Experimental results

Measurements on Rh3Si4 (incongruent (peritectic)) yield a melting point of 1040 °C. By experiment, one obtains for Ba2TiSi2O8 (fresnoite) a melting point of 1426 °C. By experiment, one obtains for S a melting point of 113 °C. By experiment, one obtains for Fe(NO3)2(H2O)6 (congruent, hydrate in the salt-water system) a melting point of 60.5 °C. By experiment, one obtains for In4SnI6 (incongruent) a melting point of 270 °C. By experiment, one obtains for PbCl4 a melting point of -7 °C. By experiment, one obtains for NiBi (incongruent, peritectic formation temperature) a melting point of 638 °C. Measurements on Ga2Se3 (cubic) yield a melting point of 1020 °C. By experiment, one obtains for CrCl3 a melting point of 1152 °C. By experiment, one obtains for F2 (solid, freezing point) a melting point of -219.62 °C. By experiment, one obtains for H2S (I, at 173.9 mm Hg) a melting point of -85.53 °C. Measurements on HgS (black) yield a melting point of 820 °C.